FeS2 (pyrite, octahedral Fe2+, for Fe, 298 K) by measurement -> quadrupole splitting 0.61 mm/s
Fe3Al4(PO4)4(OH)6(H2O)2 (gormanite, Fe2+, Fe site, 77% area, natural mineral, for Fe, 298 K) by measurement -> quadrupole splitting 2.02 mm/s
KFe3(SO4)2(OH)6 (powder, jarosite, K-rich natural mineral, Aso mine, for Fe, 193 K) by measurement -> quadrupole splitting 1.26 mm/s
Sr0.7Nd0.3Fe11.7Co0.3O19 (P63/mmc, powder, magnetoplumbite, 4f2 site, for Fe, 298 K) by measurement -> quadrupole splitting 0.05 mm/s
Li3.74Ti2.83Fe0.13O7 (Pnma, ramsdellite, octahedral Fe(II), 16% subspectrum; electrochemically lithiated, for Fe) by measurement -> quadrupole splitting 1.18 mm/s
Fe6(OH)12CO3 (green rust one, GR1(CO3), Fe(III) site D3; interlayer water omitted from formula, for Fe, 78 K) by measurement -> quadrupole splitting 0.42 mm/s
Li1.10FeS2 (iron site 3, 45% intensity, for Fe) by measurement -> quadrupole splitting 0.35 mm/s
Pr2Fe14B (16k2 site, for Fe, 298 K) by measurement -> quadrupole splitting 0.09 mm/s
KFe2(PO4)2(OH)(H2O)2 (leucophosphite, Fe3+, Fe(2) site, for Fe, 298 K) by measurement -> quadrupole splitting 0.55 mm/s
YbCr0.97Fe0.03O3 (for Fe) by measurement -> quadrupole splitting 0.26 mm/s
KFe3(SO4)2(OH)6 (powder, jarosite, K-rich natural mineral, Aso mine, for Fe, 77 K) by measurement -> quadrupole splitting 1.26 mm/s
Al13Fe4 (monoclinic, approximate, larger of two fitted doublets, for Fe) by measurement -> quadrupole splitting 0.4 mm/s